Values from experiment

In the laboratory, K2Se (for K-Se) shows a bond length of 3.3 Å. According to lab measurements, Kr (solid, for Kr-Kr) has a bond length of 4 Å. According to lab measurements, Y (hexagonal, to closest atom out of basal plane, for Y-Y) has a bond length of 3.6 Å. In the laboratory, Mo2BC (Mo2BC type (oC16), for Mo-B) shows a bond length of 2.3 Å.